Values from experiment

| formula | heat capacity [cal/(mol K)], experimental |
|---|---|
| Fe3C (α, 293 K) | 25.5 |